Values from experiment

In the laboratory, NaCl shows a unit cell of a = 5.62 Å.
In the laboratory, Nb2O5 (T, orthorhombic) shows a unit cell of c = 3.94 Å.